Experimental results

In the laboratory, Cu (773 K) shows a thermal conductivity of 373 W/(m K).
In the laboratory, Cd3As2 (total) shows a thermal conductivity of 3 W/(m K).
In the laboratory, Ca3Co4O9 (ceramic, total, undoped oxide without carbon additive, 298 K) shows a thermal conductivity of 0.62 W/(m K).
According to lab measurements, ThC2 (473 K) has a thermal conductivity of 23.4 W/(m K).
In the laboratory, Pt (face-centered cubic) shows a thermal conductivity of 73.6 W/(m K).
According to lab measurements, Cu (commercially pure, 473 K) has a thermal conductivity of 371.9 W/(m K).
According to lab measurements, CoAs3 (polycrystal, skutterudite, hot-pressed, 99.6% dense, 298 K) has a thermal conductivity of 12.5 W/(m K).
In the laboratory, Si (Fd-3m, diamond cubic, 298 K) shows a thermal conductivity of 149 W/(m K).
In the laboratory, Bi2Te3 (film, in film plane, 1000 nm thick, MBE, 298 K) shows a thermal conductivity of 1.87 W/(m K).
In the laboratory, Ba7.65Ga14.51Si31.84 (Pm-3n, polycrystal, 5.6e+20 carriers per cm³, type-I clathrate, total, n-type, sintered, 298 K) shows a thermal conductivity of 1.75 W/(m K).
In the laboratory, Mn3O4 (ceramic, bulk density 4.21 g/cm3, not fully dense, 366.5 K) shows a thermal conductivity of 6.58 W/(m K).
In the laboratory, TaN (ceramic, pressed and sintered, 298 K) shows a thermal conductivity of 23 W/(m K).
In the laboratory, Fe3C (300 K) shows a thermal conductivity of 8 W/(m K).
According to lab measurements, C (film, diamond, microcrystalline CVD film, 298 K) has a thermal conductivity of 141 W/(m K).
According to lab measurements, La0.95Sr0.05FeO3 (perovskite, 1273 K) has a thermal conductivity of 1.8 W/(m K).
According to lab measurements, Nb (normal state, RRR = 33, 50 K) has a thermal conductivity of 66 W/(m K).
According to lab measurements, BeO (ceramic, 2% porosity, 2200 K) has a thermal conductivity of 15.2 W/(m K).
In the laboratory, Pt (973 K) shows a thermal conductivity of 74 W/(m K).
In the laboratory, Si (crystalline, natural isotopic composition) shows a thermal conductivity of 130 W/(m K).
In the laboratory, Si (100 K) shows a thermal conductivity of 884 W/(m K).
According to lab measurements, Al (smoothed by polynomial fit in temperature, 200 K) has a thermal conductivity of 236.34 W/(m K).
According to lab measurements, U0.8Pu0.2N (2000 K) has a thermal conductivity of 22.2 W/(m K).
In the laboratory, H2O (ice, 233 K) shows a thermal conductivity of 2.66 W/(m K).
According to lab measurements, CaYAlO4 (I4/mmm, K2NiF4 type, a-cut crystal, along a) has a thermal conductivity of 3.6 W/(m K).
In the laboratory, La (polycrystal, 1000 K) shows a thermal conductivity of 23 W/(m K).
According to lab measurements, Cd (hcp) has a thermal conductivity of 92.9 W/(m K).
According to lab measurements, MgO (periclase, 573 K) has a thermal conductivity of 20.1 W/(m K).
According to lab measurements, Cd has a thermal conductivity of 103 W/(m K).
According to lab measurements, Mn0.05Ti0.95O (Fm-3m, ceramic, NaCl type, lattice part, 100 K) has a thermal conductivity of 6.58 W/(m K).
According to lab measurements, NaNO3 (in the basal plane, 293 K) has a thermal conductivity of 1.64 W/(m K).
According to lab measurements, Bi2Te3 (film, out-of-plane, MBE film, no ethylene glycol treatment, 298 K) has a thermal conductivity of 1.27 W/(m K).
According to lab measurements, BeO (P63mc, ceramic, wurtzite, guideline value, technical ceramic, 293 K) has a thermal conductivity of 210 W/(m K).